Reported measurements

formula, source, static permittivity
KBr, experimental, 4.5
"AgCl (at 30 MHz, compact solid)", experimental, 11